Measured properties

formula	optical gap (measured) [eV]
ZnO (film, wurtzite, sputtered film, optical transmittance)	3.3